When SiO2 (quartz) is measured, the piezoelectric coefficient e12 is -0.17 C/m².